Zr0.869Ti0.126Hf0.005 (polycrystal, forged alloy, 89 K) | lab-measured | linear thermal expansion coefficient 2.72 10⁻⁶/K
Nb (polycrystal, 298 K) | lab-measured | linear thermal expansion coefficient 7.38 10⁻⁶/K
AlN (298 to 473 K) | lab-measured | linear thermal expansion coefficient 4.03 10⁻⁶/K
ScSi (853 to 1173 K) | lab-measured | linear thermal expansion coefficient 9.5 10⁻⁶/K
Ga2Se3 (F-43m, sphalerite, 300 K) | lab-measured | linear thermal expansion coefficient 8.9 10⁻⁶/K
B2O3 (amorphous, glass) | lab-measured | linear thermal expansion coefficient 15.2 10⁻⁶/K
Si (75 K) | lab-measured | linear thermal expansion coefficient -0.5 10⁻⁶/K
V (300 K) | lab-measured | linear thermal expansion coefficient 9.23 10⁻⁶/K
Al2O3 (ceramic, highly dense) | lab-measured | linear thermal expansion coefficient 8 10⁻⁶/K
Si3N4 (ceramic, sintered substrate with a few % sintering aid) | lab-measured | linear thermal expansion coefficient 3.4 10⁻⁶/K
KI (200 K) | lab-measured | linear thermal expansion coefficient 35.8 10⁻⁶/K
ZrV2O7 (ceramic, 450 to 650 K) | lab-measured | linear thermal expansion coefficient -3.91 10⁻⁶/K
V2GeC (along a) | lab-measured | linear thermal expansion coefficient 6.9 10⁻⁶/K
SiO2 (β quartz, mean from 25 °C, range spans α-β transition, 298 to 848 K) | lab-measured | linear thermal expansion coefficient 27.8 10⁻⁶/K
Mo (crucible material) | lab-measured | linear thermal expansion coefficient 5 10⁻⁶/K
Pt (1073 K) | lab-measured | linear thermal expansion coefficient 11 10⁻⁶/K
SiC (polycrystal, CVD) | lab-measured | linear thermal expansion coefficient 2.2 10⁻⁶/K
Al2O3 (R-3c, sapphire, along c, 298 to 373 K) | lab-measured | linear thermal expansion coefficient 7 10⁻⁶/K
TiO2 (P42/mnm, rutile, along c, 298 to 1873 K) | lab-measured | linear thermal expansion coefficient 11.1 10⁻⁶/K
VB2 (1300 to 2300 K) | lab-measured | linear thermal expansion coefficient 8.3 10⁻⁶/K
LaCo0.5Ti0.5O3 (Pnma, ceramic, orthorhombic perovskite, oxidized phase, measured in air, 373 to 1073 K) | lab-measured | linear thermal expansion coefficient 10.43 10⁻⁶/K
Be (polycrystal, annealed extrusion) | lab-measured | linear thermal expansion coefficient 12.4 10⁻⁶/K
TiC (face-centred cubic) | lab-measured | linear thermal expansion coefficient 7.61 10⁻⁶/K
Cu0.58Ni0.42 (83 to 273 K) | lab-measured | linear thermal expansion coefficient 11.89 10⁻⁶/K
Pr0.7Sr0.3Co0.2Fe0.6Al0.2O3 (ceramic, orthorhombic perovskite, oxygen-deficient, O3-delta, 973 K) | lab-measured | linear thermal expansion coefficient 14.5 10⁻⁶/K
Te (trigonal, in the basal plane, 303 K) | lab-measured | linear thermal expansion coefficient 27.5 10⁻⁶/K
MoBe12 (mean, 80-600 F, 300 to 589 K) | lab-measured | linear thermal expansion coefficient 12.1 10⁻⁶/K
Mg2SiO4 (forsterite, 273 to 1698 K) | lab-measured | linear thermal expansion coefficient 11 10⁻⁶/K
ZrN (ceramic, mean up to the stated temperature) | lab-measured | linear thermal expansion coefficient 6.13 10⁻⁶/K
SiC (ceramic, pressureless sintered, 2% porosity) | lab-measured | linear thermal expansion coefficient 4 10⁻⁶/K
ZrSiO4 (along c) | lab-measured | linear thermal expansion coefficient 6.2 10⁻⁶/K
Zn (P63/mmc, hcp, in the basal plane, 293 K) | lab-measured | linear thermal expansion coefficient 13 10⁻⁶/K